Values from experiment

compound, source, elastic constant C33 [GPa]
TeO2 (paratellurite), experimental, 106
"La3Ga5SiO14 (P321, langasite)", experimental, 261
"SiC (P63mc, 4H)", experimental, 547
ZrSiO4 (zircon), experimental, 490
Pr (dhcp), experimental, 57
"TiO2 (P42/mnm, rutile, 293 K)", experimental, 484
NaAl11O17 (beta alumina), experimental, 230
"Be3Al2Si6O18 (P6/mcc, beryl, sea-green natural crystal, 298 K)", experimental, 265
"CeIrIn5 (tetragonal, 295 K)", experimental, 139
"AlN (P63mc, film, wurtzite, epitaxial film)", experimental, 394
"YbAgGe (P-62m, ZrNiAl type, 4.2 K)", experimental, 40
CaCO3 (calcite), experimental, 84
"Mg (adiabatic, 298 K)", experimental, 61
"FeSO4(H2O)7 (monoclinic, unique axis along z)", experimental, 38
"Ru (P63/mmc, hcp, adiabatic, 298 K)", experimental, 624
RbH2AsO4, experimental, 39
"H2O (ice I, 257 K)", experimental, 15
Be, experimental, 342
"ZnO (P63mc, wurtzite)", experimental, 211
"Ho (P63/mmc, hcp)", experimental, 80
SiO2 (quartz), experimental, 106
"CdSe (hexagonal, point group 6mm)", experimental, 84
TiO2 (rutile), experimental, 470
ZnO (film), experimental, 208